Measured properties

composition & method & elastic constant C15 [GPa] \\
\hline
CaMgSi2O6 (diopside, 298 K) & experiment & -19.3 \\